Laboratory data

As measured, Mg7Si8O22(OH)2 (Pnma, anthophyllite, calculated from X-ray cell) is found to have a density of 2.95 g/cm³.